CsF (3d5/2, for Cs) | lab-measured | core-level binding energy 724.6 eV
Au (4p3/2, for Au) | lab-measured | core-level binding energy 546.2 eV
Bi2S3 (polycrystal, 4f7/2, matrix of sample with 0.25 wt% FeCoNi added, Cl-doped, for Bi) | lab-measured | core-level binding energy 158.1 eV
BaTiO3 (2s, O 1s set at 531.0 eV, for O) | lab-measured | core-level binding energy 23 eV